Reported measurements

| compound | longitudinal speed of sound [km/s], experimental |
|---|---|
| CdS (P63mc, wurtzite, in the basal plane, 300 K) | 4.22 |
| SiC (ceramic, α, 1% voids, 3.177 g/cm3) | 12.06 |
| CaMgSi2O6 (diopside, along [010]) | 7.25 |
| CsCdF3 (Pm-3m, perovskite (cubic), Hill average from single-crystal constants, 298 K) | 4.226 |